Laboratory data

W (Im-3m, bcc) by measurement -> elastic constant C12 204.95 GPa
Mg by measurement -> elastic constant C12 25.9 GPa